Band gap
- Zr5Ge3: 0 eV
- RbGaGeS4: 3.26 eV